Values from experiment

| formula | Young's modulus [GPa], measured |
|---|---|
| SiC (ceramic, ceramic grade SiC-1) | 430 |
| Mg (P63/mmc, hcp, minimum over directions, along 53.75 deg from c) | 42.86 |
| Rh (face-centered cubic) | 373 |
| SiC (ceramic, sintered with Al2O3 additive, high-purity beta-SiC powder, 298 K) | 426 |
| C (polycrystal, graphite, HOPG, along c) | 30 |
| Al (approximate, depends on sample preparation) | 70 |
| WC | 710 |
| Fe40Ni40B20 (amorphous, magnetically saturated, 298 K) | 160 |
| Nb (1273 K) | 104 |
| Ti | 104 |
| TiC0.91 (preferred value) | 448 |
| ZrP2O7 (ceramic, about 96% dense, pressureless sintered) | 87 |
| MoS2 (bulk) | 240 |
| Al2O3 (ceramic, specific gravity 3.8, 293 K) | 350 |
| Ti (hcp, average) | 116 |
| Al0.4Hf0.6NbTaTiZr (from compression stress-strain curve, 296 K) | 78.1 |
| GaAs | 119 |
| NiTi (austenite) | 53.5 |
| ZrC (ceramic, 5% porosity, 600 K) | 350 |
| MgO (derived from single-crystal compliances, along [100], 298 K) | 248.2 |
| Al2O3 (α, whisker, along its axis) | 434 |
| Si (film, polysilicon MEMS layer) | 149 |
| Mg (polycrystal, powder metallurgy, hot extruded, 298 K) | 41.2 |
| Al | 66.6 |
| Al (interconnect wire) | 68 |
| SiO2 (amorphous) | 72.5 |
| Zr (P63/mmc, hcp, textured rod samples, in the basal plane, 1133 K) | 38.4 |
| Ti (isotropic aggregate, 293 K) | 116 |
| Ge (p-type, 15.0 ohm cm, along [111]) | 155 |
| NaBr (from cubic elastic compliance, 1/s11, along [100]) | 35.6 |
| SiO2 (amorphous, silica glass, fused silica) | 72 |
| C (Fd-3m, film, diamond, CVD film, highest value) | 1050 |